Laboratory data

formula, source, core-level binding energy [eV]
"Si3N4 (2p3/2, Si-N component, C1s reference 284.6 eV, for Si)", lab-measured, 101.8
"SnO2 (film, 3d3/2, for Sn)", lab-measured, 495.22
"Dy (4d, for Dy)", lab-measured, 152.35
"InP (3d5/2, substrate component, n-type, thiourea/ammonia-treated surface, for In)", lab-measured, 444.5